Reported measurements

## Be0.14Zn0.86O (film)
Experimental results
optical gap: 3.57 eV

## CuIn0.89Ga0.11Se2 (film, grown by three-stage process)
Experimental results
optical gap: 1.0 eV

## LaZnPO (direct allowed; weak absorption tail below 3 eV, assigned with bulk data and calculations, optical absorption)
Experimental results
optical gap: 1.7 eV

## Sb2S3 (film, direct, crystalline after heating)
Experimental results
optical gap: 1.7 eV

## LaMnO3 (Pnma, orthorhombic perovskite)
Experimental results
optical gap: 1.1 eV

## Ag8GeTe6 (absorption edge, 293 K)
Experimental results
optical gap: 0.43 eV

## BaTiO3 (optical measurement)
Experimental results
optical gap: 3.1 eV

## Si (amorphous, film, a-Si:H, hydrogenated, undoped, inductive glow discharge, 1 kG field, optical absorption, 298 K)
Experimental results
optical gap: 1.74 eV

## TiO2 (powder, undoped, direct-transition Tauc plot, UV-Vis reflectance Tauc plot)
Experimental results
optical gap: 3.2 eV

## ZnO (P63mc, film, wurtzite, approximate, excitonic absorption edge, 50 nm layer between Zn0.6Mg0.4O barriers, optical transmittance, 298 K)
Experimental results
optical gap: 3.3 eV

## Si (295 K)
Experimental results
optical gap: 1.11 eV

## GeFe2O4 (Fd-3m, spinel, approximate, optical absorption edge)
Experimental results
optical gap: 2.3 eV

## SiC (P63mc, 2H, exciton energy gap, indirect, 2 to 8 K)
Experimental results
optical gap: 3.33 eV

## ZnO (film, Sc-doped (2% Sc2O3 target), sputtered at 100 C, optical transmittance)
Experimental results
optical gap: 3.04 eV

## TiO2 (anatase, direct-gap Tauc fit, nanoribbons, minor rutile, uncertainty 0.4 eV, diffuse reflectance Tauc plot)
Experimental results
optical gap: 3.3 eV

## CuSbSe2 (film)
Experimental results
optical gap: 1.04 eV

## Si0.777C0.223 (amorphous, film, hydrogenated a-SiC:H, glow discharge, deposited at 180 C, Tauc plot)
Experimental results
optical gap: 2.1 eV

## CdS (film, hexagonal, direct, annealed 1 h in air at 300 C, transmittance)
Experimental results
optical gap: 2.46 eV

## Cu3N (film, doped with 0.23 at% Ag)
Experimental results
optical gap: 1.3 eV

## AgInTe2 (300 K)
Experimental results
optical gap: 1.12 eV

## ZrScW2PO12 (Pbcn, orthorhombic, direct-gap Tauc plot, UV-vis absorption, 298 K)
Experimental results
optical gap: 3.23 eV

## CuI (film, direct, spin-coated film about 13 nm thick, Tauc plot)
Experimental results
optical gap: 2.9 eV

## Se (amorphous)
Experimental results
optical gap: 2.09 eV

## ZnIn2S4
Experimental results
optical gap: 2.87 eV